Measured properties

Experiments find that Bi7In3Pb4S18 (In partially substituted by Bi) has a monoclinic angle β of 97.07 °.
Experiments find that K2Zn(SO4)2(H2O)6 (Tutton's salt) has a monoclinic angle β of 104.79 °.
Experiment gives BaAlF5 (γ) a monoclinic angle β of 90.875 °.
Experiment gives Sr2YTaO6 (rock-salt-ordered double perovskite) a monoclinic angle β of 90.11 °.
Experiment gives KCrV2O7 (powder, monoclinic) a monoclinic angle β of 101.15 °.
Experiment gives MnWO4 (monoclinic) a monoclinic angle β of 89.17 °.
Experiment gives NaMnFe2(PO4)3 (alluaudite) a monoclinic angle β of 114.4 °.
Experiments find that Cu3.21Bi4.79S9 (pavonite homologue N=4) has a monoclinic angle β of 100.2 °.
Experiments find that SmTaO4 (monoclinic) has a monoclinic angle β of 95.62 °.
Experiments find that Ce0.08Zr0.92O2 (ceramic, monoclinic, athermal martensite, quenched from 1100 C to room temperature) has a monoclinic angle β of 99.04 °.
Experiments find that CaMnMg2Al2(PO4)4(OH)2(H2O)8 (whiteite-(CaMnMg)) has a monoclinic angle β of 112.59 °.
Experiments find that CeAsO4 (gasparite, monazite type, natural mineral) has a monoclinic angle β of 104.69 °.
Experiments find that Na2ZnGeO4 has a monoclinic angle β of 127 °.
Experiment gives BaMo2P4O16 a monoclinic angle β of 123.92 °.
Experiment gives Tl4SiSe4 a monoclinic angle β of 99.93 °.
Experiment gives Pd34Se11 (P21/n setting) a monoclinic angle β of 99.44 °.